La0.67Pb0.33Mn0.97Co0.03O3 was studied experimentally, and its Curie temperature equals 345 K.

La0.55Eu0.15Ba0.3MnO3 was studied experimentally, and its Curie temperature equals 298 K.

As measured, Cu0.8Mn0.2Fe2O4 (oxygen-treated) is found to have a Curie temperature of 707 K.

As measured, CuCrRh0.6Sn0.4Se4 is found to have a Curie temperature of 140 K.

As measured, PrFe10Mo2 (I4/mmm, ThMn12 type) is found to have a Curie temperature of 385 K.

As measured, Dy (ferromagnet-helix transition, on warming) is found to have a Curie temperature of 92 K.

As measured, DyAl2 (in 19 kOe field) is found to have a Curie temperature of 70 K.

As measured, CoMn2O4 (I41/amd, tetragonally distorted spinel (hausmannite type)) is found to have a Curie temperature of 100 K.

Eu8Ga16Ge30 (type-VIII clathrate) was studied experimentally, and its Curie temperature equals 13 K.

FeRh (Pm-3m, ferromagnetic phase above 328 K) was studied experimentally, and its Curie temperature equals 668 K.

Pr1.5Ce0.5Fe17 (rhombohedral) was studied experimentally, and its Curie temperature equals 264 K.

As measured, Pd0.975Mn0.025 (approximate value) is found to have a Curie temperature of 7 K.

As measured, EuS is found to have a Curie temperature of 16.2 K.

As measured, NdNi0.67Si1.33 (P6/mmm, AlB2 type) is found to have a Curie temperature of 23 K.

Fe1.9Ge0.05Cu1.05O4 (approximate) was studied experimentally, and its Curie temperature equals 719 K.

PrMg2 was studied experimentally, and its Curie temperature equals 9.6 K.